compound & method & defect level below the conduction band [meV] \\
\hline
GaAs (donor, V site, for S) & experiment & 5.9 \\